Measured properties

As measured, W2C (L'_3) is found to have a superconducting temperature of 2.74 K.
As measured, (V0.976Re0.024)3Ga (Pm-3n, Cr3Si type) is found to have a superconducting temperature of 10.8 K.
Bi2Sr2CaCu2O8 (Cccm, powder, 2212, approximate bulk transition, stoichiometric powder) was studied experimentally, and its superconducting temperature equals 85 K.
As measured, Bi (amorphous, approximate value) is found to have a superconducting temperature of 6 K.